Au (4f5/2, for Au) | measured | core-level binding energy 87.6 eV
NaI (4d3/2, relative to conduction band bottom, for I) | measured | core-level binding energy 52.3 eV
I (N2,3 (4p), for I) | measured | core-level binding energy 123 eV
Sc (2p3/2, for Sc) | measured | core-level binding energy 398.53 eV
Mn (L2 (2p1/2), relative to Fermi level, for Mn) | measured | core-level binding energy 649.1 eV
Cu2O (powder, Cu 2p3/2, for Cu) | measured | core-level binding energy 932.2 eV
CuS (covellite, 2p3/2, C 1s reference at 285.0 eV, for Cu) | measured | core-level binding energy 932.4 eV
LaCoO3 (powder, perovskite, 2p3/2, for Co) | measured | core-level binding energy 779.3 eV
Lu (4d3/2, for Lu) | measured | core-level binding energy 206.1 eV
CuI (3d5/2, for I) | measured | core-level binding energy 619 eV
LiNi0.8Co0.1Mn0.1O2 (2p3/2, fitted Ni3+ component, C 1s = 284.6 eV, for Ni) | measured | core-level binding energy 855.4 eV
MnTe (Te 3d5/2, for Te) | measured | core-level binding energy 572.7 eV